Measured properties

According to lab measurements, Al (99.99% purity (4N), 80 K) has a thermal conductivity of 390 W/(m K). According to lab measurements, CaF2 (200 K) has a thermal conductivity of 15.1 W/(m K). In the laboratory, KAlSi3O8 (powder, microcline, bulk mineral average, from water-saturated powder) shows a thermal conductivity of 2.47 W/(m K). In the laboratory, GaAs (200 K) shows a thermal conductivity of 80 W/(m K). In the laboratory, Cd (200 K) shows a thermal conductivity of 99.3 W/(m K). According to lab measurements, C (graphite, in the basal plane, 300 K) has a thermal conductivity of 1950 W/(m K). According to lab measurements, Ne (solid, 5 K) has a thermal conductivity of 3.5 W/(m K). In the laboratory, Si (1687 K) shows a thermal conductivity of 25.9 W/(m K). According to lab measurements, CsBi4Te6 (as-prepared p-type oriented ingot, total, along b, 298 K) has a thermal conductivity of 1.25 W/(m K). According to lab measurements, Mg (approximate) has a thermal conductivity of 159 W/(m K). According to lab measurements, Sn24P19.3Br2I6 (Pm-3n, type I clathrate, 300 K) has a thermal conductivity of 0.5 W/(m K). In the laboratory, NbC (NaCl type) shows a thermal conductivity of 14.2 W/(m K). According to lab measurements, Al2O3 (ceramic, 99.5% alumina commercial ceramic, density 3.86) has a thermal conductivity of 29.3 W/(m K). According to lab measurements, Pb0.97In0.03Te (film, lattice part, n-type polycrystalline film on polyimide, 300 K) has a thermal conductivity of 1.3 W/(m K). In the laboratory, Cs (solid at the melting point) shows a thermal conductivity of 35.9 W/(m K). According to lab measurements, Pd (373 K) has a thermal conductivity of 71 W/(m K). According to lab measurements, ZnO (ceramic, approximate, 473 K) has a thermal conductivity of 17 W/(m K). In the laboratory, BeO (ceramic, 293 K) shows a thermal conductivity of 165 W/(m K). In the laboratory, P (polycrystal, black, 200 K) shows a thermal conductivity of 18 W/(m K). According to lab measurements, K has a thermal conductivity of 98.95 W/(m K). In the laboratory, MgO (ceramic, sintered, low porosity, 1273 K) shows a thermal conductivity of 7 W/(m K). In the laboratory, Zr (200 K) shows a thermal conductivity of 25 W/(m K). In the laboratory, AlN (P63mc, wurtzite, 250 K) shows a thermal conductivity of 500 W/(m K). According to lab measurements, Al2O3 (ceramic, 99.9% Al2O3, 373 K) has a thermal conductivity of 27.6 W/(m K).